Laboratory data

Mo (Im-3m, bcc, standard value) by measurement -> unit cell a = 3.147 Å
W2C (P63/mmc, α, hexagonal, Mo2C type) by measurement -> unit cell a = 3.001 Å, c = 4.736 Å
CaZrTi2O7 (zirconolite-3T, natural mineral) by measurement -> unit cell a = 7.287 Å, c = 16.886 Å
Eu2PI (R-3m, anti-NaFeO2 type) by measurement -> unit cell a = 4.445 Å, c = 23.126 Å
MgPr (CsCl type) by measurement -> unit cell a = 3.888 Å
LiFePO4 (powder, olivine, hydrothermal-type synthesis at 10 r/min; axis setting with b longest) by measurement -> unit cell a = 6.004 Å, b = 10.278 Å, c = 4.696 Å
KCd(NCO)3 by measurement -> unit cell a = 9.993 Å, b = 3.671 Å, c = 18.354 Å
CaSO4(H2O)2 (gypsum, equals 2d spacing of (020)) by measurement -> unit cell b = 15.185 Å